NiCl2(H2O)2 (upper of two transitions, other at 6.309 K) by measurement -> Néel temperature 7.258 K